Laboratory data

compound & method & heat of fusion [kcal/mol] \\
\hline
Ho & experiment & 2.911 \\
H4P2O6 & experiment & 8.3 \\
PbBr2 & experiment & 4.29 \\
TeO2 & experiment & 6.95 \\
LiF & experiment & 6.2 \\
Sb2O3 & experiment & 14.74 \\
Li2BeF4 & experiment & 10.606 \\
Zn & experiment & 1.77 \\
PbSe & experiment & 11.8 \\
Ba (bcc) & experiment & 1.83 \\
TaCl5 & experiment & 9.95 \\
Cd (A3) & experiment & 1.5 \\
ZrF4 (β) & experiment & 15.35 \\
AsF5 & experiment & 2.8 \\
Li2BeF4 & experiment & 10.5 \\
In (tetragonal) & experiment & 0.78 \\
SiO2 (high-temperature solid phase) & experiment & 2.04 \\
RbPO3 & experiment & 0.765 \\
As2O3 (monoclinic, unstable) & experiment & 6.4 \\
B2Se3 & experiment & 2.5 \\
Tc2O7 & experiment & 11.5 \\
Ar (solid) & experiment & 0.265 \\